Laboratory data

formula	hole mobility (experimental) [cm²/(V s)]
CdSb (lightly doped, 300 K)	1000
SnTe (film, 2.5e+20 carriers per cm³, p-type evaporated epitaxial film, 298 K)	200